formula & method & Curie temperature [K] \\
\hline
Fe3Si (Fm-3m, DO3) & experiment & 839 \\
Pd0.998Co0.002 & experiment & 3 \\
HoIr2 (Fd-3m, MgCu2 type) & experiment & 12 \\
Mn2SnO4 (spinel, mean Mn valence 2.12) & experiment & 58 \\
EuB6 & experiment & 12 \\
La0.5Ba0.5MnO3 (A-site disordered perovskite, A-site disordered) & experiment & 280 \\
Tb3Fe5O12 (Ia-3d, garnet, ferrimagnetic ordering, listed as Neel temperature) & experiment & 568 \\
DyMn6Sn6 & experiment & 393 \\
Co2TiGe (Fm-3m, L2_1) & experiment & 386 \\
Cr2Ge2Te6 (thin flake, before ionic-gel gating, approximate) & experiment & 65 \\
EuCu2P2 (I4/mmm, polycrystal, ThCr2Si2 type, about 13% Cu deficient) & experiment & 51 \\
La0.60Sr0.40Fe0.05Mn0.95O3 (perovskite, at 0.05 T) & experiment & 321 \\